Reported measurements

As measured, V3Si0.4Ge0.6 (Pm-3n, Cr3Si type) is found to have a superconducting temperature of 7.2 K.